Experimental results

Cs2NbOCl5 | measured | melting point 634 °C
Na2SeO3 (P21/c, monoclinic) | measured | melting point 710 °C
Mg(NO3)2(H2O)2 (congruent) | measured | melting point 130.9 °C
KrF2(SbF5)2 (approximate, melt decomposes rapidly) | measured | melting point 50 °C
Tb2O3 | measured | melting point 2410 °C
TiAl3 (incongruent, peritectic) | measured | melting point 1392.9 °C
MgS (cubic) | measured | melting point 2226 °C
EuBr2 (SrBr2 type) | measured | melting point 683 °C